Reported measurements

- Si ((111) face, n-type, low temperature, flat band): work function (lab-measured) 4.65 eV
- Ga: work function (lab-measured) 3.9 eV
- W ((111) face): work function (lab-measured) 4.38 eV
- Ir (relatively uncertain value): work function (lab-measured) 5.27 eV
- GaAs ((110) face, 1e+19 carriers per cm³, p-type, Zn-doped, local work function, cleaved in UHV, 298 K): work function (lab-measured) 4.8 eV
- HfB2: work function (lab-measured) 3.83 eV
- Mn: work function (lab-measured) 4.1 eV
- Fe (γ, Richardson plot value, not corrected for temperature dependence, 1180 to 1680 K): work function (lab-measured) 4.21 eV
- TiB2 (Richardson constant 35 A/cm2/K2): work function (lab-measured) 3.95 eV
- W ((310) face): work function (lab-measured) 4.3 eV
- Ni (zero-temperature intercept of linear fit in T): work function (lab-measured) 4.89 eV
- Si ((111) face, p-type, 2000 ohm cm, ion-bombarded and annealed): work function (lab-measured) 4.73 eV